Laboratory data

| compound | linear thermal expansion coefficient [10⁻⁶/K], experimental |
|---|---|
| Hf (mean over range, 293 to 373 K) | 6.6 |